Na2SO4(H2O)10 (mirabilite, 298 K) | measured | formation enthalpy -4327.3 kJ/mol
Al2O3 (R-3c, α) | measured | formation enthalpy -1678.5 kJ/mol
KIO3 (monoclinic) | measured | formation enthalpy -500 kJ/mol
NiSb (298 K) | measured | formation enthalpy -66.2 kJ/mol